Values from experiment

B4C (ceramic, rhombohedral, indicative value, 298 to 1273 K) by measurement -> linear thermal expansion coefficient 4.5 10⁻⁶/K